Experiment gives AlSb (near the band gap wavelength) a refractive index of 3.4. Experiments find that K4Fe(CN)6 (least principal value) has a refractive index of 1.585. Experiments find that LiNbO3 (along c) has a refractive index of 2.188. Experiment gives SiO2 (at 589 nm, dense high-pressure modification, synthesised above 160000 kg/cm2 at 1200-1400 C, least principal value) a refractive index of 1.799.